Laboratory data

CaSO4(H2O)2 (gypsum) by measurement -> monoclinic angle β 99 °
P4S4 (α, monoclinic) by measurement -> monoclinic angle β 102.65 °
PbU2S5 (monoclinic) by measurement -> monoclinic angle β 90.132 °
In2Cl4 (monoclinic) by measurement -> monoclinic angle β 92.5 °
CaAl2Si4O12(H2O)2 (wairakite) by measurement -> monoclinic angle β 90.5 °
U4Ga20Pt11 (U4Ga20Ni11 type) by measurement -> monoclinic angle β 124.71 °
Sr3UO6 by measurement -> monoclinic angle β 90.2 °
ZnNH4PO4 (tridymite-like, monoclinic) by measurement -> monoclinic angle β 90.35 °
Pb5Sb4S11 (α, monoclinic) by measurement -> monoclinic angle β 100.8 °
NbOI2 (monoclinic) by measurement -> monoclinic angle β 105 °
Ni53Mn12.5Fe12.5Ga22 (14M (7R) martensite, 300 K) by measurement -> monoclinic angle β 93.36 °
MnSO4(H2O)4 (ilesite) by measurement -> monoclinic angle β 90.8 °
Pb2SO5 (lanarkite) by measurement -> monoclinic angle β 116.2 °
Gd4B4O11F2 by measurement -> monoclinic angle β 91.32 °
UO2(OH)2 (β, monoclinic description of the orthorhombic cell, 553 K) by measurement -> monoclinic angle β 122.8 °
NbS2Cl2 (NbS2Cl2 type, monoclinic, C2/m cell) by measurement -> monoclinic angle β 110.94 °
Ba8(VO)6(PO4)2(HPO4)11(H2O)3 by measurement -> monoclinic angle β 90.59 °
Pb2P2S6 (monoclinic) by measurement -> monoclinic angle β 124.1 °
BaMnFeF7 (high-pressure polymorph, BaMnGaF7 type) by measurement -> monoclinic angle β 90.81 °
Ca(UO2)2(SiO3OH)2(H2O)5 (beta-uranophane) by measurement -> monoclinic angle β 91.38 °
Cs4Ge4S10(H2O)3 (monoclinic) by measurement -> monoclinic angle β 92.2 °
Tb2Rh3Ge5 (Lu2Co3Si5 type) by measurement -> monoclinic angle β 91.9 °
Na4Co5.63Al0.91(AsO4)6 (monoclinic) by measurement -> monoclinic angle β 105.51 °
SeNb2F14 by measurement -> monoclinic angle β 103.4 °